Laboratory data

Hf (P63/mmc, hcp) was studied experimentally, and its linear thermal expansion coefficient equals 6 10⁻⁶/K.
CdS (P63mc, wurtzite, along a) was studied experimentally, and its linear thermal expansion coefficient equals 4.6 10⁻⁶/K.
As measured, Fe3C (polycrystal, cementite, average, paramagnetic state above Curie temperature) is found to have a linear thermal expansion coefficient of 16.2 10⁻⁶/K.
NiCr2O4 (298 to 1473 K) was studied experimentally, and its linear thermal expansion coefficient equals 10 10⁻⁶/K.
ZrC (Fm-3m, B1, 293 K) was studied experimentally, and its linear thermal expansion coefficient equals 6 10⁻⁶/K.
Po (298 K) was studied experimentally, and its linear thermal expansion coefficient equals 23 10⁻⁶/K.
As measured, TaC (mean over a temperature range) is found to have a linear thermal expansion coefficient of 6.3 10⁻⁶/K.
As measured, C (graphite, pyrolytic graphite, oriented crystallites, along c) is found to have a linear thermal expansion coefficient of 20 10⁻⁶/K.
ZrC (300 to 873 K) was studied experimentally, and its linear thermal expansion coefficient equals 6.8 10⁻⁶/K.
As measured, BN (ceramic, hot-pressed, perpendicular to pressing direction, 293 to 1273 K) is found to have a linear thermal expansion coefficient of 0.75 10⁻⁶/K.
As measured, Si (cubic, 1000 K) is found to have a linear thermal expansion coefficient of 4.4 10⁻⁶/K.
BN (hexagonal, along a) was studied experimentally, and its linear thermal expansion coefficient equals -2.8 10⁻⁶/K.
S (α, 273 to 373 K) was studied experimentally, and its linear thermal expansion coefficient equals 74 10⁻⁶/K.
As measured, Cr2O3 (hexagonal) is found to have a linear thermal expansion coefficient of 6 10⁻⁶/K.
HfC (cubic) was studied experimentally, and its linear thermal expansion coefficient equals 6.3 10⁻⁶/K.
As measured, Al (293 to 473 K) is found to have a linear thermal expansion coefficient of 23.6 10⁻⁶/K.